| Material | Gap (eV) |
|---|---|
| BaZn(SeO3)2 | 3.8 |
| Mg2YVO6 | 2.9 |